Measurements on K2FeO4 (for Fe) yield an effective paramagnetic moment of 2.86 μB.

Measurements on Os(NH3)6Br3 (for Os, 300 K) yield an effective paramagnetic moment of 1.62 μB.